Experimental results

Co (dilute Fe-57 impurity in Co foil, for Fe, 298 K) | experimental | hyperfine field 31 T
Fe3O4 (magnetite, below Verwey transition, B-site Fe3+ (II), no applied field, for Fe, 4.2 K) | experimental | hyperfine field 49.8 T
Fe (Im-3m, powder, α, minor phase in oxide particles, for Fe, 298 K) | experimental | hyperfine field 33.1 T
HfFe2 (Fd-3m, cubic Laves, majority Fe site, intensity ratio 3:1, for Fe, 293 K) | experimental | hyperfine field 18.4 T
FeH (ε' (dhcp), cubic (c) site, for Fe, 4.2 K) | experimental | hyperfine field 28.8 T
Fe1.9Sn0.1O3 (γ, for Fe, 298 K) | experimental | hyperfine field 48.8 T
Fe2O3 (powder, maghemite, single averaged sextet, natural maghemite in soil clay fraction, for Fe, 298 K) | experimental | hyperfine field 49.3 T
Gd2Fe14B (16k2 site, for Fe, 298 K) | experimental | hyperfine field 30.8 T